Reported measurements

## CaF2 (Fm-3m, fluorite, 422 K)
Lab-measured results
thermal conductivity: 5.97 W/(m K)